Experiment gives Nb (at 488 nm) an extinction coefficient of 2.92.
Experiments find that Si (at 15150 nm) has an extinction coefficient of 0.000141.
Experiments find that InSb (at 207 nm, 300 K) has an extinction coefficient of 1.91.
Experiment gives Si (at 630 nm) an extinction coefficient of 0.02.
Experiments find that GaAs (at 325 nm) has an extinction coefficient of 2.
Experiments find that CdTe (at 488 nm) has an extinction coefficient of 0.53.
Experiments find that Be (at 11.1 nm, near absorption edge, low-absorption side) has an extinction coefficient of 0.001.
Experiment gives Al (at 9918 nm) an extinction coefficient of 89.25.
Experiments find that Ag (at 376 nm, bulk sample) has an extinction coefficient of 1.57.
Experiments find that H2O (at 117000 nm, ice, 263 K) has an extinction coefficient of 0.03.
Experiment gives Ti (at 633 nm) an extinction coefficient of 2.9248.
Experiment gives Pd (film, at 546.1 nm, evaporated) an extinction coefficient of 2.7.
Experiment gives Pb (at 206 nm) an extinction coefficient of 2.16.
Experiments find that Cr (film, at 550 nm, indicative, varies with preparation) has an extinction coefficient of 4.423.
Experiments find that GaAs (film, at 546.1 nm, (111) epitaxial film, 25 um, on spinel) has an extinction coefficient of 0.459.
Experiment gives Cu (film, at 500 nm, 800 A thick film) an extinction coefficient of 2.64.
Experiments find that Si (at 514 nm) has an extinction coefficient of 0.046.
Experiment gives Os (at 633 nm) an extinction coefficient of 1.6577.
Experiment gives Au (film, at 9900 nm, 298 K) an extinction coefficient of 55.9.
Experiments find that Ni (film, at 440 nm, evaporated) has an extinction coefficient of 2.68.
Experiments find that NbSi2 (P6222, at 12398 nm, C40, along c) has an extinction coefficient of 20.245.
Experiments find that W (film, at 2500 nm, indicative, varies with preparation) has an extinction coefficient of 8.345.
Experiment gives Cr (film, at 650 nm) an extinction coefficient of 4.265.
Experiment gives Al (at 633 nm) an extinction coefficient of 7.37.
Experiment gives InAs (at 193 nm, 298 K) an extinction coefficient of 2.1.
Experiments find that MoSe2 (P63/mmc, at 590 nm, 2H) has an extinction coefficient of 1.47.
Experiments find that InP (at 124 nm) has an extinction coefficient of 1.154.
Experiment gives Au (film, at 550 nm, wavelength approximate) an extinction coefficient of 2.295.
Experiments find that InP (F-43m, at 619.9 nm, zincblende) has an extinction coefficient of 0.317.
Experiment gives InAs (at 632.6 nm) an extinction coefficient of 0.606.
Experiments find that Cu (film, at 650 nm, evaporated mirror coating) has an extinction coefficient of 3.57.
Experiments find that NiSi2 (film, at 1549.8 nm, polycrystalline film) has an extinction coefficient of 5.121.